What is the band gap of cesium hexaiodotellurate(IV)? It is about 1.5 eV.

Chromium(III) iodide (CrI₃) (Eg = 1.2 eV) is a semiconductor.

Rubidium molybdenyl iodate has a 3.1 eV band gap.

Another example is lutetium(III) iodide, with a band gap of 4.2 eV.

La₃Ge₂S₈I has a wider band gap (3.1 eV) than Ge₃₈Sb₈I₈ (1.16 eV).